Ni (film, polycrystalline film deposited at 77 K, before sintering) was studied experimentally, and its work function equals 4.54 eV.
As measured, Cs3Sb (film, photocathode, from temperature dependence of emission) is found to have a work function of 1.2 eV.
As measured, Rh ((111) face) is found to have a work function of 5.6 eV.
As measured, ZrC (cubic face-centered, effective work function, 1800 K) is found to have a work function of 4.02 eV.
GaN ((0001) face, n-type, clean surface) was studied experimentally, and its work function equals 3.88 eV.
GdB6 was studied experimentally, and its work function equals 2.9 eV.
As measured, Ta is found to have a work function of 4.07 eV.
As measured, Si (diamond) is found to have a work function of 4.7 eV.